Experimental results

Experiment gives CaAl2Si2O8 (anorthite, 298 K) an elastic constant C46 of -1 GPa.
Experiment gives Ca0.591Na0.409Mg0.591Al0.409Si2O6 (omphacite, hydrous, about 710 ppm water) an elastic constant C46 of 8.7 GPa.
Experiments find that FeSO4(H2O)7 (monoclinic, 298 K) has an elastic constant C46 of 0.1 GPa.
Experiments find that CaMgSi2O6 (diopside) has an elastic constant C46 of 7 GPa.